In the laboratory, Co0.10Mn0.90Fe2O4 shows a Curie temperature of 575 K.
According to lab measurements, GdFeSi has a Curie temperature of 130 K.
According to lab measurements, Fe65Mn15B20 (amorphous) has a Curie temperature of 340 K.
In the laboratory, Pb2MnReO6 (B-site ordered perovskite) shows a Curie temperature of 100 K.
In the laboratory, YFe11TiC0.9 (I4/mmm, ThMn12 type) shows a Curie temperature of 678 K.
According to lab measurements, Y6Fe23 (Fm-3m, Th6Mn23 type) has a Curie temperature of 484 K.
According to lab measurements, Gd17.5Tb6.5Fe76 (amorphous, film, as deposited, 292 nm thick, Al coated) has a Curie temperature of 480 K.
In the laboratory, Dy (helical to ferromagnetic transition, zero field) shows a Curie temperature of 85 K.